{"formula": "Pb3Mn(AsO3)2(AsO2(OH)) (at 589 nm, trigonite, greatest principal value)", "source": "experimental", "refractive index": 2.1}
{"formula": "MgO (Fm-3m, at 589 nm, periclase)", "source": "experimental", "refractive index": 1.8}
{"formula": "CaSO4(H2O)2 (at 589 nm, gypsum, mean of the principal indices)", "source": "experimental", "refractive index": 1.5}
{"formula": "CuSO4(H2O)5 (at 589 nm, chalcanthite, greatest principal value)", "source": "experimental", "refractive index": 1.5}
{"formula": "LiNbO3 (at 633 nm, 3m, in the basal plane)", "source": "experimental", "refractive index": 2.3}
{"formula": "AgGaS2 (at 633 nm, tetragonal (-42m), along c)", "source": "experimental", "refractive index": 2.5}
{"formula": "SiO2 (at 589 nm, quartz, mean of principal indices)", "source": "experimental", "refractive index": 1.6}
{"formula": "LiNb0.08Ta0.92O3 (at 632.8 nm, along c, 293 K)", "source": "experimental", "refractive index": 2.2}
{"formula": "CdSe (at 1000 nm)", "source": "experimental", "refractive index": 2.5}
{"formula": "Ca2Mn(AsO4)2(H2O)2 (at 589 nm, middle principal value)", "source": "experimental", "refractive index": 1.7}
{"formula": "ZnS (at 1400 nm, α, along c, 298 K)", "source": "experimental", "refractive index": 2.3}
{"formula": "LiAlSi2O6 (C2/c, at 589 nm, spodumene, natural crystal, middle principal value)", "source": "experimental", "refractive index": 1.7}
{"formula": "GaN (P63mc, at 380 nm, wurtzite)", "source": "experimental", "refractive index": 2.6}
{"formula": "Na2HAsO4(H2O)12 (at 671 nm, monoclinic, middle principal value)", "source": "experimental", "refractive index": 1.4}
{"formula": "LiNbO3 (at 404.63 nm, grown from congruent melt, Li/Nb = 0.946, along c, 297.5 K)", "source": "experimental", "refractive index": 2.3}
{"formula": "AgI (at 589 nm, iodyrite, along c)", "source": "experimental", "refractive index": 2.2}
{"formula": "LiNbO3 (at 589 nm, birefringent crystal)", "source": "experimental", "refractive index": 2.2}
{"formula": "Ca5(PO4)3F (at 589 nm, apatite, in the basal plane)", "source": "experimental", "refractive index": 1.6}
{"formula": "Ba(UO2)4(PO4)2(OH)4(H2O)8 (Cmcm, at 589 nm, bergenite, middle principal value)", "source": "experimental", "refractive index": 1.7}
{"formula": "TiO2 (at 690.7 nm, 298 K)", "source": "experimental", "refractive index": 2.6}
{"formula": "NH4H2PO4 (typical value, along c)", "source": "experimental", "refractive index": 1.5}
{"formula": "LiF (at 203 nm)", "source": "experimental", "refractive index": 1.4}
{"formula": "Cu (at 1240 nm)", "source": "experimental", "refractive index": 0.44}
{"formula": "K2Mg(SO4)2(H2O)6 (at 589 nm, picromerite, least principal value)", "source": "experimental", "refractive index": 1.5}